Experimental results

formula, source, unit cell
CrO3, measured, "a = 4.79 Å, b = 8.56 Å, c = 5.76 Å"
"Tb3Ga5O12 (Ia-3d, garnet)", measured, a = 12.35 Å